With a band gap of about 2.21 eV, K₃Ta₂AsS₁₁ is a semiconductor.

E_g(RuAsS) = 1.2 eV.

For cadmium diarsenide (CdAs₂), E_g = 1.0 eV.

Consider arsenic trioxide (As₂O₃), which has a band gap of 4.0 eV.